Researchers measured LaMo6S8 and found that its superconducting temperature is 7 K.

Researchers measured Bi2CaSr2Cu2O8 (approximate maximum value) and found that its superconducting temperature is 92 K.

When Nb (film, 2300 A thick, resistance ratio 2.3) is measured, the superconducting temperature is 9.3 K.

When K3C60 (fcc) is measured, the superconducting temperature is 19.8 K.